Laboratory data

MgO (polycrystal, minimum versus grain size, 25 um grains, 0.5 kg load, 298 K) by measurement -> Vickers hardness 5.5 GPa
Ti3AlC2 by measurement -> Vickers hardness 3.5 GPa